compound & method & reflectance [%] \\
\hline
CaMg(CO3)2 (at 10000 nm, dolomite) & experiment & 4 \\
PtAs2 (sperrylite, natural mineral, in air) & experiment & 55.5 \\
Cr (film, at 650 nm) & experiment & 64.1 \\
AgBiTe2 (at 640 nm, volynskite, R1, minimum for anisotropic grain) & experiment & 55.3 \\
Ca2Fe2O5 (at 589 nm) & experiment & 14.95 \\
Rh (film, at 800 nm, freshly evaporated mirror coating) & experiment & 83.1 \\
Li (at 551 nm) & experiment & 89.2 \\
Ag0.669Al0.331 (film, at 255 nm, γ, 298 K) & experiment & 43 \\